[experimental] LiH (polycrystal, 7Li isotope, Voigt average of single-crystal constants, 298 K): transverse speed of sound = 6.83 km/s
[experimental] SrO (Hill average of single-crystal elastic constants, 240 K): transverse speed of sound = 3.49 km/s
[experimental] Pt (polycrystal, 293 K): transverse speed of sound = 1.67 km/s
[experimental] AlSb (F-43m, zincblende, along [100]): transverse speed of sound = 3.09 km/s
[experimental] GaP (F-43m, zincblende, along [100], 300 K): transverse speed of sound = 4.13 km/s
[experimental] CaCO3 (298 K): transverse speed of sound = 3.42 km/s
[experimental] CaMgSi2O6 (diopside, displacement along [-101], along [101]): transverse speed of sound = 4.45 km/s
[experimental] Hg2I2 (along [110]): transverse speed of sound = 0.254 km/s
[experimental] KMg3AlSi3O10(OH)2 (phlogopite, displacement along [001]; density 2.82 g/cm3, along [100]): transverse speed of sound = 1.52 km/s
[experimental] RbBr (Fm-3m, polycrystal, NaCl structure, derived from elastic constants and density, VRH average): transverse speed of sound = 1.382 km/s
[experimental] Cd (hexagonal, along c, 293 K): transverse speed of sound = 1.46 km/s
[experimental] Mg2SiO4 (forsterite, displacement along [001], along [110]): transverse speed of sound = 4.753 km/s
[experimental] PbMoO4 (along [100]): transverse speed of sound = 1.96 km/s
[experimental] SrSO4 (Pnma, celestine): transverse speed of sound = 2.33 km/s
[experimental] Cu5FeS4 (bornite): transverse speed of sound = 1.7 km/s
[experimental] CdS (hexagonal, piezoelectrically stiffened (constant D), along a): transverse speed of sound = 1.76 km/s
[experimental] CaMgSi2O6 (diopside (pyroxene)): transverse speed of sound = 4.51 km/s
[experimental] CaMg(CO3)2 (dolomite): transverse speed of sound = 3.96 km/s
[experimental] NaAlSi3O8 (albite): transverse speed of sound = 3.75 km/s
[experimental] AgBr (polarized along [1-10], along [110], 293 K): transverse speed of sound = 1.34 km/s
[experimental] Fe2.22Mg0.39Ca0.21Mn0.18Al2Si3O12 (Ia-3d, garnet, along [100]): transverse speed of sound = 4.62 km/s
[experimental] MgF2 (along [001]): transverse speed of sound = 4.22 km/s
[experimental] CaCO3 (R-3c, calcite, Hill average of single-crystal stiffnesses, 298 K): transverse speed of sound = 3.425 km/s
[experimental] Mg2SiO4 (forsterite, displacement along [001], along [100]): transverse speed of sound = 5.028 km/s